According to lab measurements, AgGaS2 (I-42d, powder, chalcopyrite, 667 K) has a volume thermal expansion coefficient of 11 10⁻⁶/K. In the laboratory, Mg10Si3O18H4 (superhydrous phase B, atmospheric pressure) shows a volume thermal expansion coefficient of 38 10⁻⁶/K.